Reported measurements

compound	melting point (measured) [K]
PFCl2	129
Ti(TeOF5)4	358
Bi (temperature on IPTS-68 scale)	544.59
MgTl4(P3O9)2 (incongruent)	763